Laboratory data

By experiment, one obtains for AgZn a unit cell of a = 7.63 Å.